Values from experiment

formula, source, static permittivity
"(NH4)2SO4 (orthorhombic, along b, 298 K)", measured, 9
"KIO3 (small-signal, along c, 298 K)", measured, 20
"Pb(Mg0.3333Nb0.6667)0.67Ti0.33O3 (rhombohedral perovskite, polydomain, poled along [001], constant stress, along poling, along [001], 298 K)", measured, 8200
"PbTi0.48Zr0.52O3 (ceramic, poled, constant stress (free), along c)", measured, 730
"BaTi4O9 (ceramic, at 4 GHz)", measured, 37.97
"Zr0.3Hf0.7MgMo3O12 (Pnma, ceramic, orthorhombic, 10 kHz to 10 MHz)", measured, 6
"Sr2HoSbO6 (tetragonal, at 1 MHz)", measured, 11.1
"AlN (constant stress, along c)", measured, 9.3
"LiNbO3 (clamped, from infrared data, along a, 298 K)", measured, 41.5
"Ba3ZnTa2O9 (ceramic, perovskite, microwave frequency, about 12 GHz)", measured, 30
Mg3Si4O10(OH)2 (talc), measured, 7.5
"NdTiTaO6 (ceramic, microwave frequency)", measured, 43.1
"LiInSe2 (Pna21, orthorhombic)", measured, 8.5
"CaYAlO4 (at 5 GHz, 77 K)", measured, 20
"Al2O3 (ceramic, microwave substrate)", measured, 10
"YbTiNbO6 (ceramic, euxenite, at microwave frequency)", measured, 22
"MnWO4 (tensor component 33, 5 to 500 kHz, along x3 axis, 298 K)", measured, 16.5
Ba2NaNb5O15 (along a), measured, 238
"Ba4.2(Sm0.9La0.1)9.2Ti18O54 (ceramic, microwave frequency)", measured, 84
"C (diamond, low frequency)", measured, 5.7
"Al2O3 (R-3c, sapphire, at 1 MHz, 298 K)", measured, 10.3
"ZnSiP2 (along c, 300 K)", measured, 11.15
"Al2O3 (ceramic, 99.5% alumina, at 1 kHz)", measured, 9.8
"GaAs (microwave substrate, design value)", measured, 12.9
"Al2O3 (sapphire, microwave frequencies, about 10 GHz, in the basal plane)", measured, 9.4
SrTiO3 (298 K), measured, 277
UO2 (approximate), measured, 22
Pb5Ge3O11 (approximate value), measured, 30
"Pb(Mg0.2233Nb0.4467Ti0.33)O3 (film, clamped, eps33, single-crystal film on SrTiO3/Si)", measured, 1600
"(K0.44Na0.52Li0.04)(Nb0.86Ta0.10Sb0.04)O3 (ceramic, poled ceramic, along poling axis, constant stress)", measured, 2300
"PbTiO3 (ceramic, perovskite, poled, along poling axis, constant stress)", measured, 150
"NaI (Fm-3m, NaCl structure, 500 Hz to 20 MHz, 300 K)", measured, 7.31